Laboratory data

According to lab measurements, NH4HF2 (orthorhombic) has a unit cell of a = 8.408 Å, b = 8.163 Å, c = 3.67 Å. In the laboratory, YNi5 (hexagonal) shows a unit cell of a = 4.893 Å, c = 3.975 Å. In the laboratory, CaY0.5Ta0.5O3 (monoclinic perovskite) shows a unit cell of a = 4.03 Å, b = 4.02 Å, c = 4.03 Å. In the laboratory, As (ε, black P type, above 448 C) shows a unit cell of a = 3.62 Å, b = 10.85 Å, c = 4.48 Å. According to lab measurements, Rb2LiTbCl6 (Fm-3m, elpasolite (cubic K2NaAlF6 type)) has a unit cell of a = 10.378 Å. According to lab measurements, U4O8.938 (I-43d, β, data taken at 230 and 500 °C) has a unit cell of a = 21.9 Å. According to lab measurements, CaAlSiN3 (orthorhombic) has a unit cell of a = 9.768 Å. In the laboratory, V2O5 (film) shows a unit cell of c = 3.56 Å. In the laboratory, Li2MnF5 shows a unit cell of a = 10.016 Å, b = 4.948 Å, c = 7.408 Å. According to lab measurements, Mn2N0.86 (orthorhombic cell of magnetically ordered phase, 4.2 K) has a unit cell of a = 4.855 Å, b = 8.409 Å, c = 4.533 Å. According to lab measurements, ZrFe2 (Fd-3m, C15 (MgCu2 type)) has a unit cell of a = 7.072 Å. In the laboratory, NdS (Fm-3m, powder, rocksalt) shows a unit cell of a = 5.694 Å. According to lab measurements, AlF3(H2O)3 (R-3m, powder) has a unit cell of a = 9.223 Å, c = 4.652 Å. In the laboratory, KH2PO4 (KDP type, 298 K) shows a unit cell of a = 7.452 Å, c = 6.968 Å. According to lab measurements, PNCa3 (orthorhombic antiperovskite, GdFeO3 type) has a unit cell of a = 6.709 Å, b = 9.452 Å, c = 6.658 Å. In the laboratory, Ag0.51Dy3GeS7 (hexagonal) shows a unit cell of a = 9.8 Å, c = 5.788 Å.